formula & method & bulk modulus [GPa] \\
\hline
HoNi2B2C (298 K) & experiment & 199 \\